Laboratory data

Experiment gives Sb2Te3 (8.9e+19 carriers per cm³, p-type, in the basal plane, 300 K) a Seebeck coefficient of 79 μV/K.
Experiment gives VO1.23 (Fm-3m, NaCl type) a Seebeck coefficient of 22 μV/K.
Experiment gives CoSb3 (2.2e+17 carriers per cm³, skutterudite, n-type, undoped, 298 K) a Seebeck coefficient of -170 μV/K.
Experiments find that Ir (Fm-3m, fcc, 273 K) has a Seebeck coefficient of 1.2 μV/K.
Experiment gives Nb (373 K) a Seebeck coefficient of -1.5 μV/K.
Experiment gives Y (along c, 80 K) a Seebeck coefficient of -4.5 μV/K.
Experiment gives Nb (100 K) a Seebeck coefficient of 1.05 μV/K.
Experiments find that Ti (orientation average, 200 K) has a Seebeck coefficient of 2 μV/K.
Experiments find that NbN0.89 has a Seebeck coefficient of -0.4 μV/K.
Experiments find that Mn3B4 has a Seebeck coefficient of 4.8 μV/K.
Experiments find that V4O7 (metallic phase, above the metal-insulator transition) has a Seebeck coefficient of -10 μV/K.
Experiments find that W (older Pb reference scale, 300 K) has a Seebeck coefficient of 1.5 μV/K.
Experiments find that Bi9Sb31Te60 (3.9e+19 carriers per cm³, p-type, 300 K) has a Seebeck coefficient of 206 μV/K.
Experiments find that Mn (1000 K) has a Seebeck coefficient of -1.5 μV/K.
Experiments find that TlSr2.2Er0.8Cu2O7 (P4/mmm, 1212, 0.12 holes per Cu, 290 K) has a Seebeck coefficient of 110 μV/K.
Experiment gives SnSe (polycrystal, 2.2e+15 carriers per cm³, n-type, 1% Sb-doped, sintered nanostructured, 300 K) a Seebeck coefficient of -587.9 μV/K.
Experiment gives Ni (273 K) a Seebeck coefficient of -16.5 μV/K.
Experiment gives V (polycrystal, 400 K) a Seebeck coefficient of 1 μV/K.
Experiment gives Pb0.99In0.01Te (film, 3e+18 carriers per cm³, n-type, polycrystalline film on polyimide, 300 K) a Seebeck coefficient of -350 μV/K.
Experiments find that Ni (150 K) has a Seebeck coefficient of -11 μV/K.
Experiment gives Tb (300 K) a Seebeck coefficient of -1 μV/K.
Experiment gives Y5Ge3 a Seebeck coefficient of -8.1 μV/K.
Experiments find that Pt (673 K) has a Seebeck coefficient of -12.3 μV/K.
Experiment gives Mn4B a Seebeck coefficient of 10 μV/K.